## TlNO2
Measured results
melting point: 186 °C

## Al (99.99%, annealed)
Measured results
melting point: 660 °C

## ZrAl3
Measured results
melting point: 1580 °C

## SeO2 (in a sealed tube)
Measured results
melting point: 340 °C

## Bi2B6O12 (congruent)
Measured results
melting point: 708 °C

## Zr4Si (incongruent)
Measured results
melting point: 1630 °C

## K7Nd3(SO4)8 (α, congruent, approximate)
Measured results
melting point: 1070 °C

## HgCl2 (orthorhombic)
Measured results
melting point: 276 °C

## NiSi
Measured results
melting point: 980 °C

## Pu0.9Al0.1 (δ, fcc, Pu-1.25 wt% Al alloy)
Measured results
melting point: 801 °C

## KCl (Fm-3m, cubic)
Measured results
melting point: 771 °C

## Al2TiO5
Measured results
melting point: 1860 °C

## PtTe2 (approximate)
Measured results
melting point: 1250 °C

## Si (approximate)
Measured results
melting point: 1410 °C

## Ni2Si (δ (oP12), incongruent)
Measured results
melting point: 1255 °C

## Cu2CdGeTe4 (tetragonal, incongruent)
Measured results
melting point: 532 °C

## Na2In2GeS6 (monoclinic, congruent, approximate)
Measured results
melting point: 705 °C

## GaI3
Measured results
melting point: 210 °C

## PdCl2 (decomposes at same temperature)
Measured results
melting point: 680 °C

## NaCaYF6
Measured results
melting point: 1400 °C

## Na2Si2O5
Measured results
melting point: 875 °C

## Mg17Sr2 (P63/mmc, hexagonal)
Measured results
melting point: 606 °C

## KMgCl3
Measured results
melting point: 490 °C

## NdS
Measured results
melting point: 2200 °C

## ZrI4 (under 6.3 atm)
Measured results
melting point: 499 °C

## Li7Cd4.5Ge4Se16 (orthorhombic)
Measured results
melting point: 712 °C

## MoCl5
Measured results
melting point: 194 °C

## ZnF2 (P42/mnm, SnO2 type)
Measured results
melting point: 872 °C

## Li3Tl
Measured results
melting point: 447 °C

## B4C
Measured results
melting point: 2470 °C

## Cl (solid)
Measured results
melting point: -103.5 °C

## BiCl3
Measured results
melting point: 230.2 °C